Experimental results

When PtSb2 (Pa-3, at 700 nm, geversite) is measured, the reflectance is 58 %.
Researchers measured Au (at 470 nm, native gold) and found that its reflectance is 38 %.